Experimental results

(ZrO2)0.98(Y2O3)0.02 (P42/nmc, tetragonal, 298 K) | lab-measured | density 6080 kg/m³
W (annealed) | lab-measured | density 19254 kg/m³
CuCl (γ, reference density of correlation) | lab-measured | density 4136 kg/m³
VN (cubic) | lab-measured | density 6080 kg/m³
MnO | lab-measured | density 5360 kg/m³
Al (Fm-3m, fcc, solid at the melting point, 933 K) | lab-measured | density 2550 kg/m³
MgCl2 (hexagonal, 298 K) | lab-measured | density 2320 kg/m³
CaHPO4(H2O)2 (289 K) | lab-measured | density 2306 kg/m³
Ti0.512Al0.483Cr0.005 (TiAl alloy with 0.5% Cr) | lab-measured | density 3833 kg/m³
Ca (α fcc, 298 K) | lab-measured | density 1550 kg/m³
Sn (293 K) | lab-measured | density 7210 kg/m³
Mo (293 K) | lab-measured | density 10220 kg/m³
Cd (293 K) | lab-measured | density 8660 kg/m³
Al (pure, 293 K) | lab-measured | density 2700 kg/m³
SbVO4 (P42/mnm) | lab-measured | density 5980 kg/m³
CO2 (solid, 194 K) | lab-measured | density 1530 kg/m³
NH4NO3 (P-421m, G0_9 tetragonal, phase stable 84.2 to 125.2 C) | lab-measured | density 1600 kg/m³
Cu0.690Al0.267Ni0.032Ti0.011 | lab-measured | density 7060 kg/m³
Er (1000 K) | lab-measured | density 8840 kg/m³
Al (commercial purity, 99.5%, 293 K) | lab-measured | density 2710 kg/m³
As (α, 299 K) | lab-measured | density 5778 kg/m³
Nb (polycrystal, bcc, 99.97 wt% pure, recrystallized) | lab-measured | density 8570 kg/m³
Bi4Ge3O12 (cubic -43m) | lab-measured | density 7095 kg/m³
Zn2Mn(SiO4)(OH)2 (P21/c, hodgkinsonite) | lab-measured | density 4010 kg/m³